{"formula": "AlF3 (298 K)", "source": "lab-measured", "standard entropy [J/(mol K)]": 67}
{"formula": "TiC (298 K)", "source": "lab-measured", "standard entropy [J/(mol K)]": 24.23}
{"formula": "CaSO4 (insoluble form, 298 K)", "source": "lab-measured", "standard entropy [J/(mol K)]": 106.7}
{"formula": "Si2N2O (sinoite, 298.15 K)", "source": "lab-measured", "standard entropy [J/(mol K)]": 44.26}